compound	melting point (experimental) [°C]
Sm3S4 (I-43d, Th3P4 type)	1800
NCl3 (solid)	-27
Tl2O3 (reported values disagree, 717 C also given)	834
Cu (whisker)	1083
Cu2CdGeS4 (incongruent)	1009
NaAlP2O7 (congruent)	850
TiSi2	1499
LiHg2 (incongruent)	339